Values from experiment

Mn (atomisation enthalpy at 298 K, from standard state, 298 K) by measurement -> cohesive energy 283 kJ/mol
Xe (solid, standard enthalpy of sublimation) by measurement -> cohesive energy 16 kJ/mol
CoO (standard enthalpy of atomisation at 298 K, 298 K) by measurement -> cohesive energy 912 kJ/mol
Er (sublimation enthalpy at 25 C, 298 K) by measurement -> cohesive energy 317 kJ/mol
TlI by measurement -> cohesive energy 425 kJ/mol
La (enthalpy of atomization from standard state, 298 K) by measurement -> cohesive energy 423 kJ/mol
Au (atomisation enthalpy at 298.15 K, 298.15 K) by measurement -> cohesive energy 366 kJ/mol
Sn (white tin, standard enthalpy of atomisation, 298 K) by measurement -> cohesive energy 302 kJ/mol
Sn (grey, diamond, atomisation enthalpy at 298 K, 298 K) by measurement -> cohesive energy 304 kJ/mol
U (enthalpy of atomisation at 298 K, not 0 K, 298 K) by measurement -> cohesive energy 527 kJ/mol
Ca (standard atomisation enthalpy at 298 K, 298 K) by measurement -> cohesive energy 178 kJ/mol
Li (enthalpy of atomisation) by measurement -> cohesive energy 161 kJ/mol
W (Im-3m, bcc, sublimation enthalpy at 25 C, 298 K) by measurement -> cohesive energy 848 kJ/mol
Bi (enthalpy of atomization at 298.15 K, 298.15 K) by measurement -> cohesive energy 207 kJ/mol
Tb (atomisation enthalpy at 298 K, 298 K) by measurement -> cohesive energy 389 kJ/mol
Rb (enthalpy of sublimation to atoms) by measurement -> cohesive energy 82 kJ/mol